Laboratory data

When Hg0.7Cr0.3Sr2Ca3Cu4O10.15 (polycrystal, 1234, onset, nominal composition, synthesised at 6 GPa) is measured, the superconducting temperature is 64 K. Researchers measured Ti0.6563Nb0.3437 (Im-3m, bcc, transition midpoint; beta-annealed and quenched) and found that its superconducting temperature is 8.9 K. When Sr0.86Nd0.14CuO2 (n-type, optimal doping) is measured, the superconducting temperature is 40 K. When Ag1.2Mo6Se8 (R-3, hR15 (Mo6PbS8 type)) is measured, the superconducting temperature is 5.9 K. When CdHg (tetragonal) is measured, the superconducting temperature is 2.15 K. When CeO0.5F0.5BiS2 (approximate, optimum doping) is measured, the superconducting temperature is 3 K. Researchers measured YBa2Cu3O7 (film, 1000 A film on LaAlO3) and found that its superconducting temperature is 90.1 K. Researchers measured Ba2DyCu3O7 and found that its superconducting temperature is 90 K. When Tl2Ba2Ca2Cu3O10 (zero resistivity) is measured, the superconducting temperature is 125 K. Researchers measured HgBa2CuO4.096 and found that its superconducting temperature is 95.6 K. Researchers measured Bi2Sr2Ca0.9Na0.1Cu2O8 (ceramic, 2212, nominal composition, oxygen content not determined) and found that its superconducting temperature is 81 K. When LuRh4B4 (zero-disorder value) is measured, the superconducting temperature is 11.3 K. When MgB2 (film, highest, c-axis oriented 800 nm CVD film on Al2O3) is measured, the superconducting temperature is 39 K. Researchers measured Pb0.9Mo6S7.5 (Chevrel) and found that its superconducting temperature is 15.2 K. Researchers measured C2ReW (cubic) and found that its superconducting temperature is 3.8 K. When C4KHg (stage 1 graphite intercalation compound) is measured, the superconducting temperature is 0.73 K.